{"formula": "Gd2(MoO4)3 (orthorhombic, point group mm2)", "source": "measured", "piezoelectric coefficient d32 [pC/N]": 0.2}